Values from experiment

composition & method & cohesive energy [kcal/mol] \\
\hline
V (enthalpy of atomization at 298.15 K, 298 K) & experiment & 123 \\
SrO & experiment & 256 \\
InP (298 K) & experiment & 156 \\
Pd (heat of atomization) & experiment & 93 \\
Sc (sublimation energy, 0 K) & experiment & 93 \\
Bi (enthalpy of sublimation) & experiment & 48 \\
Mn (heat of sublimation at 25 C, 298 K) & experiment & 67 \\
Li (enthalpy of formation of gaseous atoms, 298 K) & experiment & 38 \\